Values from experiment

Experiments find that Na4GeSe4(H2O)14 (monoclinic) has a monoclinic angle β of 107 °.
Experiments find that Mg2Al5.3Fe0.5Ca0.2Si4O20H2 (yoderite) has a monoclinic angle β of 106 °.
Experiment gives Ca2SiO4 (powder, β) a monoclinic angle β of 95 °.
Experiments find that CuK2(PO3)4 has a monoclinic angle β of 101 °.
Experiment gives Li2Nb24O61 (monoclinic) a monoclinic angle β of 106 °.
Experiment gives V2H (β1, monoclinic) a monoclinic angle β of 96 °.
Experiments find that Al4Si4O10(OH)8(H2O)4 (halloysite) has a monoclinic angle β of 100 °.
Experiment gives Gd2(OH)4SO4(H2O)2 (powder) a monoclinic angle β of 90 °.
Experiments find that Ca2FeAl2O(Si2O7)(SiO4)(OH) (epidote, one value given for clinozoisite-epidote series) has a monoclinic angle β of 115 °.
Experiments find that Nb2PdSe6 (powder) has a monoclinic angle β of 113 °.
Experiment gives MgSO4(H2O) (kieserite) a monoclinic angle β of 116 °.
Experiment gives Eu2O3 (monoclinic B-type) a monoclinic angle β of 100 °.